Experimental results

composition, source, unit cell
"TlBa2Ca2Cu3O9 (Tl-1223, oxygen-deficient, O9-delta)", lab-measured, "a = 3.853 Å, c = 15.913 Å"
"VO1.17 (I41/a, ordered tetragonal phase)", lab-measured, "a = 26.08 Å, c = 8.3 Å"
"Ca5(PO4)3(OH) (polycrystal, hydroxyapatite)", lab-measured, "a = 9.42 Å, c = 6.87 Å"
Al (99.9986% purity), lab-measured, a = 4.05 Å
Pr7O6(BO3)(PO4)2 (monoclinic), lab-measured, b = 17.662 Å
"B (R-3m, α-rhombohedral, hexagonal axes)", lab-measured, "a = 4.908 Å, c = 12.567 Å"
"LiFePO4 (powder, triphylite (olivine))", lab-measured, "a = 6.016 Å, b = 10.392 Å, c = 4.721 Å"
"Tl2Ba2CuO6 (ceramic, 2021, face-centred pseudo-tetragonal, Cu-rich starting composition, superlattice ignored, 298 K)", lab-measured, "a = 5.463 Å, c = 23.161 Å"
"ZnAl2Se4 (Fd-3m, spinel, high-pressure phase, made at 4.5 GPa and 400 C)", lab-measured, a = 10.61 Å
U3O7 (γ), lab-measured, "a = 5.41 Å, c = 5.49 Å"
"Co(OH)2 (P-3m1, brucite type)", lab-measured, "a = 3.19 Å, c = 4.66 Å"
TiC (face-centred cubic), lab-measured, a = 4.313 Å
"Na5Cr3F14 (α, orthorhombic, 298 K)", lab-measured, "a = 10.49 Å, b = 10.19 Å, c = 10.21 Å"
Hf2Rh3 (CuAu type), lab-measured, "a = 4.35 Å, c = 3.451 Å"
Sb2Se3 (D5_8), lab-measured, "a = 11.794 Å, b = 3.986 Å, c = 11.647 Å"
Al3(OH)3(PO4)2(H2O)5 (wavellite), lab-measured, "a = 9.62 Å, b = 17.34 Å, c = 6.99 Å"